In the laboratory, Cs2MnBr4 (orthorhombic) shows a unit cell of a = 10.15 Å, b = 7.806 Å, c = 13.7 Å.

In the laboratory, AuCd (Pm-3m, CsCl type (B2), 670 K) shows a unit cell of a = 3.35 Å.

According to lab measurements, TiB2 (film, phase in multiphase electroexplosion-alloyed layer on steel) has a unit cell of c = 3.245 Å.

According to lab measurements, CsPd2F5 (orthorhombic) has a unit cell of c = 10.79 Å.

According to lab measurements, TbNi4Au (F-43m, MgSnCu4 type) has a unit cell of a = 7.094 Å.

According to lab measurements, NaO2 (III, marcasite type, 173 K) has a unit cell of a = 4.26 Å, b = 5.54 Å, c = 3.44 Å.

According to lab measurements, NpAs (Fm-3m, NaCl type) has a unit cell of a = 5.838 Å.

In the laboratory, Cu3KTe2 (Ag3CsS2 type) shows a unit cell of a = 16.453 Å, b = 4.294 Å, c = 8.661 Å.

According to lab measurements, Sn18Zn6P21I8 (Pm-3n, clathrate type-I) has a unit cell of a = 10.842 Å.

In the laboratory, ThPd3 (P63/mmc, TiNi3 type) shows a unit cell of a = 5.856 Å, c = 9.826 Å.

In the laboratory, KHCO3 (kalicinite) shows a unit cell of a = 15.04 Å, c = 3.69 Å.

According to lab measurements, GaSb (F-43m, zincblende, 298 K) has a unit cell of a = 6.1 Å.

In the laboratory, GdNi5 (P6/mmm, D2d) shows a unit cell of a = 4.9 Å, c = 3.98 Å.

In the laboratory, Cu(NH3)4SO4(H2O) (orthorhombic) shows a unit cell of a = 7.07 Å, b = 12.12 Å, c = 10.66 Å.

According to lab measurements, ZrO2 (tetragonal) has a unit cell of a = 5.07 Å, c = 5.16 Å.

In the laboratory, Li (Fm-3m, fcc, induced by deformation, 78 K) shows a unit cell of a = 4.404 Å.